formula & method & standard entropy [J/(mol K)] \\
\hline
NaReO4 (298 K) & experiment & 152 \\
CaS (298 K) & experiment & 56 \\
CuBiTe2 (298 K) & experiment & 200 \\
Mg2V2O7 (298 K) & experiment & 200 \\
MnO (manganosite, 298 K) & experiment & 59 \\
TlI (298 K) & experiment & 128 \\
Fe0.942O (wustite) & experiment & 57 \\
CuF2(H2O)2 (298 K) & experiment & 151 \\
BeSO4 (298 K) & experiment & 78 \\
HgO (red, 298 K) & experiment & 70 \\
MgO (periclase, 298 K) & experiment & 27 \\
Ga2Se3 (298 K) & experiment & 194 \\
Ca2Fe2O5 (298 K) & experiment & 189 \\
PbO (red, 298 K) & experiment & 65 \\
As (α, grey metallic, 298.15 K) & experiment & 35 \\
Tl2O3 (298 K) & experiment & 137 \\